InP (film, 1e+19 carriers per cm³, n-type, Se-doped, Burstein-Moss shifted photoluminescence edge, photoluminescence edge, 300 K) by measurement -> optical gap 1.4 eV
Ge20Sb25S55 (amorphous, photon energy where absorption coefficient is 10^2 (cm-1 presumed), optical absorption edge, 424 K) by measurement -> optical gap 1.3 eV